Laboratory data

By experiment, one obtains for C0.53H0.47 (amorphous, film, a-C:H, dc anode PECVD) a density of 1460 kg/m³.

Measurements on Nb (800 K) yield a density of 8470 kg/m³.

By experiment, one obtains for Cu (whisker) a density of 8913 kg/m³.

By experiment, one obtains for SiO2 (β-quartz, high-temperature phase) a density of 2533 kg/m³.

By experiment, one obtains for Cu0.581Ni0.419 (constantan, nominal 60Cu-40Ni by weight, 293 K) a density of 8920 kg/m³.

By experiment, one obtains for Pb (200 K) a density of 11470 kg/m³.

By experiment, one obtains for MgSiO3 (perovskite) a density of 4083 kg/m³.

Measurements on Cu0.71Zn0.29 (polycrystal, 70/30 brass) yield a density of 8500 kg/m³.

By experiment, one obtains for S (P21/c, β (monoclinic S8), 293 K) a density of 1957 kg/m³.

By experiment, one obtains for Bi2Se3 a density of 7500 kg/m³.

By experiment, one obtains for NiTi (typical commercial near-equiatomic alloy) a density of 6450 kg/m³.

Measurements on Ag (99.9% purity, 293 K) yield a density of 10500 kg/m³.

By experiment, one obtains for Sm (293 K) a density of 7520 kg/m³.

Measurements on Al (99.99% purity, 293 K) yield a density of 2700 kg/m³.

By experiment, one obtains for MgO (900 K) a density of 3488 kg/m³.

By experiment, one obtains for Al2SiO5 (Pnnm, andalusite) a density of 3145 kg/m³.